Reported measurements

In the laboratory, ZrN (Fm-3m, NaCl structure, approximate) shows a superconducting temperature of 10.7 K.
According to lab measurements, Hg (rhombohedral (α)) has a superconducting temperature of 4.153 K.
In the laboratory, CaLaBaCu3O7 (polycrystal, tetragonal, diamagnetic transition) shows a superconducting temperature of 69 K.
According to lab measurements, Rb0.33WO3 (onset) has a superconducting temperature of 4.75 K.
According to lab measurements, TlBa2Ca2Cu3O9 (Tl-1223) has a superconducting temperature of 120 K.
In the laboratory, Be22Mo (cubic, like Be22Re) shows a superconducting temperature of 2.51 K.
In the laboratory, Au5Sn shows a superconducting temperature of 1.1 K.
In the laboratory, MoC (Fm-3m, NaCl type) shows a superconducting temperature of 13 K.